Laboratory data

Li2BeF4 (298 K) | experimental | standard entropy 130.6 J/(mol K)
Sc6WO12 | experimental | standard entropy 351 J/(mol K)
Na2UO4 (α, 298.15 K) | experimental | standard entropy 166 J/(mol K)
SnO2 (tetragonal) | experimental | standard entropy 52 J/(mol K)